{"formula": "NbN0.54C0.39 (Fm-3m, B1 (NaCl), onset; analysed composition, O:Nb 0.0002)", "source": "lab-measured", "superconducting temperature [K]": 18}
{"formula": "ErBa2Cu3O7 (film, c-axis oriented sputtered film on LaAlO3)", "source": "lab-measured", "superconducting temperature [K]": 90}
{"formula": "YBa2Cu3O7 (film, zero resistance, 1 um film on LaGaO3 (100), annealed at 900 C)", "source": "lab-measured", "superconducting temperature [K]": 88}
{"formula": "FeSe0.8S0.2 (onset)", "source": "lab-measured", "superconducting temperature [K]": 16}
{"formula": "Tl2Ba2CaCu2O8 (film, 2212, RF sputtered on LaAlO3)", "source": "lab-measured", "superconducting temperature [K]": 100}
{"formula": "Na2CsC60 (Fm-3m, fcc, cryolite structure)", "source": "lab-measured", "superconducting temperature [K]": 12}
{"formula": "CRu (P-6m2, hP2 (CW type))", "source": "lab-measured", "superconducting temperature [K]": 2}
{"formula": "V3Ga (argon-quenched from 1250 °C)", "source": "lab-measured", "superconducting temperature [K]": 14}
{"formula": "Nb3Au (Pm-3n, A15, highest reported)", "source": "lab-measured", "superconducting temperature [K]": 12}
{"formula": "B2LaRh3 (hP6 (CaCu5))", "source": "lab-measured", "superconducting temperature [K]": 2.8}
{"formula": "Zr0.7Pd0.3 (amorphous, melt-quenched ribbon)", "source": "lab-measured", "superconducting temperature [K]": 2.5}
{"formula": "LuBa2Cu3O6.85 (film, oxygen deficiency delta 0.15-0.20, optimized oxygen content)", "source": "lab-measured", "superconducting temperature [K]": 90}
{"formula": "SrTiO3 (perovskite, reduced, oxygen-deficient SrTiO3-d, approximate)", "source": "lab-measured", "superconducting temperature [K]": 0.3}
{"formula": "BaFe2(As0.67P0.33)2 (overdoped)", "source": "lab-measured", "superconducting temperature [K]": 30}
{"formula": "PtV3 (Pm-3n, Cr3Si type)", "source": "lab-measured", "superconducting temperature [K]": 2.8}
{"formula": "Ca3Co4Sn13 (cP40 (Pr3Rh4Sn13 type))", "source": "lab-measured", "superconducting temperature [K]": 5.9}